Measured properties

compound, source, second-harmonic coefficient [pm/V]
"HgGa2S4 (at 1064 nm, d31)", experimental, 6.7
"ZnS (P63mc, at 852 nm, α, d31)", experimental, 8.1